Reported measurements

NpAs2 (P4/nmm, ZrSiS type, antiferromagnetic between 18 and 52 K) by measurement -> magnetic order ferromagnetic
NiNFe3 by measurement -> magnetic order ferromagnetic
Mn2N (Pbcn, orthorhombic, noncollinear) by measurement -> magnetic order antiferromagnetic
RbMnCl3 (P63/mmc, hexagonal, with weak ferromagnetism, 4.2 K) by measurement -> magnetic order antiferromagnetic